{"formula": "NaPO3 (amorphous, Graham glass, below glass transition)", "source": "measured", "linear thermal expansion coefficient [10⁻⁶/K]": 25}